Laboratory data

| compound | thermal conductivity [W/(cm K)], lab-measured |
|---|---|
| C (Fd-3m, diamond, type IIb, 100 K) | 54.5 |
| Al2O3 | 0.2257 |
| C (diamond, CVD-deposited) | 13 |
| Mo (2473 K) | 0.923 |
| C (Fd-3m, diamond, approximate) | 22 |
| Ho (provisional value, in the basal plane, 273.2 K) | 0.136 |
| W (aged filament, 2000 K) | 1.026 |
| C (Fd-3m, diamond, Type IIb, electrically conducting, 133 K) | 35.5 |
| InSb (near-intrinsic, 300 K) | 0.19 |
| NaCl (80 K) | 0.351 |
| Al2O3 (R-3c, ceramic, α, 99.9% pure, 3.96 g/cm3, grain size 1-6 um, 293 K) | 0.39 |
| GaP (F-43m, zincblende, lattice part, 300 K) | 1.1 |
| Si (Fd-3m, diamond, 298 K) | 1.66 |
| SiO2 (amorphous, fibers) | 0.014 |
| Cu (1300 K) | 3.34 |
| KCr(SO4)2(H2O)12 (along [100], 0.218 K) | 0.000552 |
| Gd (provisional value, along c, 273.2 K) | 0.104 |
| Si3N4 (density 3.16 g/cm3, 303 K) | 0.185 |
| Ni (commercial purity, typical value, 298 K) | 0.9 |
| Ta (bcc, 298 K) | 0.575 |
| ZrH1.5 (delta (fcc), 598.2 K) | 0.24 |
| PuO2 (corrected to 100% density, 1473 K) | 0.025 |
| Al2O3 (specimen density and purity not shown, 1273.2 K) | 0.0588 |
| Al (99.7% purity, 4.2 K) | 0.57 |
| BeO (ceramic, 99.5% purity) | 2.6 |
| Mo (at least 99.9% pure, 2600 K) | 0.825 |
| Zn (400 K) | 1.16 |
| MnSi1.72 (along [001], 573 K) | 0.018 |
| C (P63/mmc, graphite, highest reported value, along c, 300 K) | 0.06 |
| YB66 (Fm-3c, corrected for thermal radiation losses, 300 K) | 0.02 |
| Y3Fe5O12 (specimen cross-section 0.63 mm2, no applied field, along [130], 4.2 K) | 0.035 |
| CaF2 (309 K) | 0.096 |